Reported measurements

| composition | diffusion coefficient [cm²/s], experimental |
|---|---|
| Li0.201WO3 (amorphous, film, chemical diffusion coefficient, evaporated film, for Li) | 2.6e-11 |
| Ag0.969Zn0.031 (for Ag, 1020 K) | 2e-10 |
| AgBr (0.6-1 mol% Pb, for Pb, 622 K) | 1e-07 |
| SiO2 (amorphous, film, typical value, thermally grown oxide, for B, 1173 K) | 3e-19 |
| GaN (Mg+N implanted, 1000 C pre-anneal then gyrotron, 100 nm below Matano plane, for Mg, 1693 K) | 3.4e-13 |
| Si (for Si, 1111 K) | 1.5e-19 |
| Ni (hydrogen from H2 gas, dilute, for H, 438 K) | 1.05e-07 |
| GaAs (Si doping in the 10^18 cm-3 range, approximate, for Si, 873 K) | 5e-18 |
| Pd0.443Au0.557 (foil prehistory unknown, for H, 310 K) | 7.4e-10 |
| V (for V, 1153 K) | 3.85e-15 |
| Fe (α, dilute solid solution, for Co, 1073 K) | 1.9e-12 |
| La0.6Sr0.4Co0.2Fe0.8O3 (ceramic, perovskite, chemical diffusion coefficient, oxygen-deficient (O3-delta), membrane in oxygen gradient, for O, 1173 K) | 1.7e-05 |
| Au (chemical diffusion, initial 15.0 at% Ni, for Ni, 1276 K) | 6.9e-09 |
| W (polycrystal, for Ni, 1913 K) | 6e-11 |
| CdSe (interdiffusion, metal saturated, extrapolated to pure compound, for Te, 823 K) | 1e-15 |
| SiO2 (amorphous, film, thermally grown oxide, for P, 1173 K) | 9.3e-19 |
| ZnSe (Se-rich anneal, at 7e20 Ga per cm3, for Ga, 1023 K) | 5e-11 |
| Co0.311Ni0.656Fe0.033 (fcc, main ternary interdiffusion coefficient, Fe solvent-fixed frame, for Co, 1588 K) | 6.1e-10 |
| Pu (1.12 at% Mg, for Mg, 807 K) | 4.97e-10 |
| Zn18.1Cd4.4Ag77.5 (ternary interdiffusion, main coefficient, Ag as solvent, solvent-fixed frame, for Cd, 873 K) | 2.1e-10 |
| Fe (γ, for Fe, 1243 K) | 5.1e-13 |
| Be (P63/mmc, α, hcp, Au-implanted, solubility-limited, for Au, along c, 938 K) | 1.5e-12 |
| Fe (austenite, 6 at% C, for C, 1273 K) | 1e-06 |
| SiO2 (amorphous, film, for Sb, 1473 K) | 1.5e-14 |
| Al (for Al, 673 K) | 1.45e-11 |
| Ti0.505Zr0.495 (intrinsic diffusion coefficient, for Zr, 1073 K) | 5.1e-10 |
| AgBr (0-0.1 mol% dopant, for Cu, 623 K) | 1.5e-06 |
| Fe0.087Mn2.913O4 (spinel, self-diffusion, in air, for Fe, 1593 K) | 3.4e-10 |
| NiO (in air, for Ni, 1593 K) | 4e-10 |
| Fe (bcc, low-carbon iron, for H, 293 K) | 8.3e-05 |
| Fe (Fm-3m, austenite, 1.11 wt% C in austenite, for C, 1273 K) | 6.3e-07 |
| Si (amorphous, for Sb, 673 K) | 2e-19 |